Experimental results

By experiment, one obtains for CdPt3O6 (powder, orthorhombic) a unit cell of a = 10.19 Å, b = 7.21 Å, c = 6.33 Å.

Measurements on Th (Fm-3m, α, fcc) yield a unit cell of a = 5.08 Å.

Measurements on Al0.48In0.52As (F-43m, zincblende) yield a unit cell of a = 5.87 Å.

Measurements on Cd(OH)2 (hexagonal) yield a unit cell of a = 3.48 Å, c = 4.67 Å.

By experiment, one obtains for Na0.2Ca0.8Al1.8Si2.2O8 (bytownite) a unit cell of a = 8.17 Å, b = 12.87 Å, c = 14.18 Å.

By experiment, one obtains for Nd1.845Ce0.155CuO4.02 (ceramic, annealed 15 h in argon) a unit cell of a = 3.94 Å, c = 12.07 Å.

By experiment, one obtains for Rh0.756Cr0.244 (ε hcp, quenched from 900 C) a unit cell of a = 2.69 Å, c = 4.31 Å.

By experiment, one obtains for Li2MoO4 (R-3, H1_3 type) a unit cell of a = 14.24 Å.

Measurements on ZnBaCe2S5 (tetragonal) yield a unit cell of a = 7.91 Å, c = 13.66 Å.

Measurements on B (tetragonal, α-AlB12-like cell) yield a unit cell of a = 10.12 Å, c = 14.14 Å.

By experiment, one obtains for LiZn (Fd-3m, NaTl type) a unit cell of a = 6.21 Å.

By experiment, one obtains for Th2CrN3 (U2CrN3 type) a unit cell of a = 3.87 Å, b = 3.52 Å, c = 12.84 Å.

By experiment, one obtains for Fe(OH)3 (monoclinic) a unit cell of a = 8.99 Å, b = 5.12 Å, c = 9.92 Å.

Measurements on Pd0.35Ni0.65Si (orthorhombic, bulk) yield a unit cell of a = 5.78 Å, b = 5.33 Å, c = 3.32 Å.

Measurements on Mo2C (B8_1) yield a unit cell of a = 2.99 Å.

Measurements on KAl3(SO4)2(OH)6 (R-3m, alunite) yield a unit cell of a = 6.97 Å, c = 17.27 Å.

By experiment, one obtains for CdF2 (Fm-3m, fluorite, 298 K) a unit cell of a = 5.4 Å.

By experiment, one obtains for Ga (α) a unit cell of a = 4.53 Å, b = 4.52 Å, c = 7.66 Å.

By experiment, one obtains for Ti0.925Zr0.075O2 (P42/mnm, ceramic, rutile, 298 K) a unit cell of a = 4.61 Å, c = 2.98 Å.

By experiment, one obtains for La2Zr2O7 (cubic cell) a unit cell of a = 10.79 Å.

Measurements on Mg(Fe2(PO4)2(OH)2(H2O)2)(H2O)4(H2O)2 (ushkovite) yield a unit cell of a = 5.35 Å, b = 10.59 Å, c = 7.23 Å.

Measurements on Cu2CdSnSe4 (F-43m, film, sphalerite, cubic sphalerite subcell, spray pyrolysis) yield a unit cell of a = 5.72 Å.

By experiment, one obtains for Sr8.01Ge2.04Bi7.95Se24 (orthorhombic) a unit cell of a = 12.8 Å, b = 29.02 Å, c = 12.82 Å.

Measurements on Fe3Pt (cP4) yield a unit cell of a = 3.73 Å.